Reported measurements

According to lab measurements, FeSiO3 (ferrosilite, 298.15 K) has a formation enthalpy of -1194.4 kJ/mol.

According to lab measurements, GaCl3 (298 K) has a formation enthalpy of -523.4 kJ/mol.

According to lab measurements, SrCO3 (Pnma, strontianite, 298 K) has a formation enthalpy of -1218.7 kJ/mol.

According to lab measurements, BaSn3 has a formation enthalpy of -194.6 kJ/mol.

In the laboratory, (Co(NH3)4Cl2)Cl (trans isomer) shows a formation enthalpy of -877.4 kJ/mol.

According to lab measurements, CaS (Fm-3m, B1, 298 K) has a formation enthalpy of -473.2 kJ/mol.

In the laboratory, Cu3AsS3 (298 K) shows a formation enthalpy of -163.9 kJ/mol.

In the laboratory, SnS (298 K) shows a formation enthalpy of -107.9 kJ/mol.

In the laboratory, BN (hexagonal (graphite-like)) shows a formation enthalpy of -254 kJ/mol.

In the laboratory, PbO (yellow, 298.15 K) shows a formation enthalpy of -215.33 kJ/mol.

According to lab measurements, Mn2O3 (298 K) has a formation enthalpy of -971 kJ/mol.

According to lab measurements, PtI4 (298 K) has a formation enthalpy of -66.9 kJ/mol.